PbSe (for Pb-Se) | measured | bond length 3 Å
Na1.67Mg0.67Al10.33O17 (β″-alumina, Al(3)-O(1), octahedral site, for Al-O) | measured | bond length 1.844 Å